Values from experiment

Researchers measured MgSiO3 and found that its standard entropy is 68 J/(mol K).

Researchers measured HgSe (298 K) and found that its standard entropy is 94 J/(mol K).

Researchers measured PbI2 and found that its standard entropy is 177 J/(mol K).

Researchers measured Pu (α, 298.15 K) and found that its standard entropy is 54 J/(mol K).

When SnWO4 (298 K) is measured, the standard entropy is 151 J/(mol K).

When HgCl2 (orthorhombic) is measured, the standard entropy is 146 J/(mol K).

Researchers measured TiO (α, 298.15 K) and found that its standard entropy is 35 J/(mol K).

When HgTe is measured, the standard entropy is 107 J/(mol K).

When Sr (298 K) is measured, the standard entropy is 53 J/(mol K).

When CF1.125 ((CF)n graphite fluoride, 298 K) is measured, the standard entropy is 24 J/(mol K).

When TlI (298 K) is measured, the standard entropy is 126 J/(mol K).

Researchers measured CaS (cubic, 298 K) and found that its standard entropy is 56 J/(mol K).

Researchers measured KAlSi3O8 (sanidine, 298.15 K) and found that its standard entropy is 229 J/(mol K).

When NpSb (298.15 K) is measured, the standard entropy is 101 J/(mol K).

Researchers measured KIO3 (298 K) and found that its standard entropy is 151 J/(mol K).

Researchers measured BeO (298 K) and found that its standard entropy is 14 J/(mol K).

When ZnTe is measured, the standard entropy is 79 J/(mol K).

When AlI3 (hexagonal, 298 K) is measured, the standard entropy is 190 J/(mol K).

Researchers measured Bi (298 K) and found that its standard entropy is 57 J/(mol K).

When FeO (wuestite, 298.15 K) is measured, the standard entropy is 61 J/(mol K).

Researchers measured Na0.96Al0.96Si2.04O6(H2O) (analcime, 298 K) and found that its standard entropy is 227 J/(mol K).

Researchers measured MoC (298 K) and found that its standard entropy is 37 J/(mol K).

When ZnBr2 (298 K) is measured, the standard entropy is 137 J/(mol K).

Researchers measured TiN (298 K) and found that its standard entropy is 30 J/(mol K).

When SrO (298 K) is measured, the standard entropy is 55 J/(mol K).

When BiCl3 (298 K) is measured, the standard entropy is 190 J/(mol K).

Researchers measured CaTiO3 (298 K) and found that its standard entropy is 94 J/(mol K).

When Mg3N2 (298 K) is measured, the standard entropy is 94 J/(mol K).

When Rb (Im-3m, bcc (A2), 298 K) is measured, the standard entropy is 76 J/(mol K).

When KOH (298 K) is measured, the standard entropy is 79 J/(mol K).

Researchers measured ZrCl4 (polycrystal, 298.15 K) and found that its standard entropy is 181 J/(mol K).

When Sc (hcp, 298 K) is measured, the standard entropy is 35 J/(mol K).